Values from experiment

When SmBN2 (monoclinic, experimental density) is measured, the density is 6.52 g/cm³.

Researchers measured Cs and found that its density is 1.997 g/cm³.